## Ba9Bi18S36 (P63/m)
Lab-measured results
unit cell: a = 21.71 Å, c = 4.16 Å